Laboratory data

Q: What exciton binding energy has been measured for ZnO (free exciton)?
A: 61 meV.